formula	bond length (lab-measured) [Å]
Rb2As2F10O(H2O) (As(1) to bridging O, for As-O)	1.77
LiHSeO4 (O acting as double H-bond acceptor, for Se-O)	1.626
Tm2O3 (Mn2O3 type, mean M-O distance, six-coordinate metal, for Tm-O)	2.25
NH4MnCl3 (Pnma, low-temperature orthorhombic distorted perovskite, for N-H, 4.2 K)	1.03
MoO2 (monoclinic, short metal-metal separation in chain along c, for Mo-Mo)	2.51
Ca2B6O11(H2O)5 (colemanite, phase II, hydroxyl O(5)-H(54), site D, for O-H, 253 K)	1.06
Ni(UO2)2(VO4)2(H2O)4 (Pnma, for Ni-O)	2.01
Nb2O5 (I4/mmm, M, shortest bond at Nb(1) site, uncertainty 0.09 A, for Nb-O)	1.87